Pd₂ZrIn has no band gap: it is a metal.

BiPdTe is a metallic conductor, and has no band gap.

PdSb has no band gap: it is a metal.

Pd₁₆S₇ has no band gap: it is a metal.